{"formula": "HgI2", "source": "experimental", "melting point [°C]": 256}
{"formula": "HoBr3 (rhombohedral)", "source": "experimental", "melting point [°C]": 919}
{"formula": "Rb3TiBr6", "source": "experimental", "melting point [°C]": 664}
{"formula": "Th(VO3)4 (incongruent, melts with decomposition)", "source": "experimental", "melting point [°C]": 990}
{"formula": "PbTe (congruent, liquidus maximum at 50.002 at.% Te)", "source": "experimental", "melting point [°C]": 923.9}
{"formula": "V (bcc)", "source": "experimental", "melting point [°C]": 1900}
{"formula": "RbCaF3", "source": "experimental", "melting point [°C]": 1102}
{"formula": "Mo2B5", "source": "experimental", "melting point [°C]": 2100}